Laboratory data

- SiO2 (P42/mnm, stishovite, isothermal, derived from shock data): bulk modulus (measured) 298 GPa
- MgO (Fm-3m, rock salt, isothermal, from single-crystal elastic constants, 298 K): bulk modulus (measured) 160 GPa
- YBa2Cu3O6.9 (powder): bulk modulus (measured) 150 GPa
- LaB6 (200 K): bulk modulus (measured) 170 GPa
- Sb (adiabatic): bulk modulus (measured) 38 GPa
- Sm0.75Y0.25S (Fm-3m, NaCl structure, intermediate-valence phase): bulk modulus (measured) 7.1 GPa
- ZnO: bulk modulus (measured) 145 GPa
- MgSiO3 (orthorhombic perovskite): bulk modulus (measured) 254 GPa
- Pd (from cubic single-crystal elastic constants, 220 K): bulk modulus (measured) 192 GPa
- Pd (Fm-3m, fcc, annealed, 298 K): bulk modulus (measured) 191 GPa
- SiC (P63mc, ceramic, 6H, representative of fully dense polycrystal): bulk modulus (measured) 222 GPa
- Mg0.9849Li0.0151 (hexagonal, derived from measured stiffnesses, Voigt and Reuss averages equal, 298 K): bulk modulus (measured) 35 GPa
- CaF2: bulk modulus (measured) 86 GPa
- Si (from single-crystal elastic constants, 293 K): bulk modulus (measured) 98 GPa
- MgO (cubic, from single-crystal elastic constants, 973 K): bulk modulus (measured) 139 GPa
- Mo (from measured single-crystal stiffnesses, 300 K): bulk modulus (measured) 268 GPa
- Ge (from single-crystal stiffnesses, 73 K): bulk modulus (measured) 77 GPa
- Ni3P (I-4, schreibersite, isothermal, third-order Birch-Murnaghan fit, powder and single-crystal data, 298 K): bulk modulus (measured) 195 GPa
- C2N2(NH) (Cmc21, defect wurtzite): bulk modulus (measured) 258 GPa
- CsBr (Pm-3m, CsCl type, adiabatic, 298 K): bulk modulus (measured) 16 GPa
- Mg2.21Fe0.57Ca0.30Al1.80Cr0.12Si3O12 (garnet, adiabatic, 298 K): bulk modulus (measured) 171 GPa
- Al (isothermal, 600 K): bulk modulus (measured) 61 GPa
- ThP: bulk modulus (measured) 137 GPa
- MgO (adiabatic, from single-crystal elastic constants, 243 K): bulk modulus (measured) 163 GPa
- Ni75Al19Nb6: bulk modulus (measured) 183 GPa
- MnTiO3 (LiNbO3 structure (MnTiO3-II)): bulk modulus (measured) 158 GPa
- Al2SiO5 (Pnma, sillimanite, isothermal, K' refined as 4(3)): bulk modulus (measured) 171 GPa
- ZnS (cubic (c-ZnS)): bulk modulus (measured) 77 GPa
- CsI (Pm-3m): bulk modulus (measured) 13 GPa
- Mg2SiO4 (Pnma, forsterite, isothermal, 298 K): bulk modulus (measured) 128 GPa
- CaF2: bulk modulus (measured) 83 GPa
- Fe2SiO4 (adiabatic, isotropic average, 500 K): bulk modulus (measured) 134 GPa